| compound | refractive index, experimental |
|---|---|
| CsHgCl3 (at 589 nm) | 1.8 |
| Rb2Cu(SO4)2(H2O)6 (at 656 nm, middle principal value) | 1.5 |
| CaZrSi6O15(H2O)2.5 (at 589 nm, armstrongite, middle principal value) | 1.6 |
| CaB2Si2O8 (at 589 nm, danburite, greatest principal value) | 1.6 |
| CaSO4(H2O)0.5 (at 589 nm, β-hemihydrate, varies with preparation method, least principal value) | 1.6 |
| MgSiO3 (at 589 nm, enstatite, greatest principal value) | 1.7 |
| Al(UO2)3(PO4)2O(OH)(H2O)7 (P21/c, at 589 nm, upalite, greatest principal value) | 1.7 |
| Al4(SO4)6(H2O)27 (at 589 nm, meta-alunogen, middle principal value) | 1.5 |
| Ag (at 192.5 nm, 298 K) | 1 |
| SiO2 (at 486.1 nm, quartz, relative to air, along c, 298 K) | 1.6 |
| Mn5Si2O8(OH)2 (P21/c, at 589 nm, alleghanyite, middle principal value) | 1.8 |
| SrO (at 589 nm) | 1.9 |
| PbS | 4.1 |
| PbTiO3 (film, at 490 nm, 298 K) | 2.8 |
| CaF2 (at 589.3 nm, 297 K) | 1.4 |
| MgF2 (at 589 nm, sellaite, natural mineral, in the basal plane) | 1.4 |
| Te (film, at 6000 nm, thermally evaporated) | 4.9 |
| ZnS (film, optical coating) | 2.4 |
| InP (at 619.9 nm, 300 K) | 3.6 |
| BaB2O4 (at 589 nm, in the basal plane) | 1.7 |
| Al2O3 (at 64020 nm, sapphire, in the basal plane) | 3.2 |
| AlF3 (film, wavelength not stated explicitly) | 1.3 |
| ThSiO4 (I41/amd, at 589 nm, thorite, synthetic, in the basal plane) | 1.8 |
| Mg7(SiO4)3F2 (Pnma, at 589 nm, humite, synthetic F end member, least principal value) | 1.6 |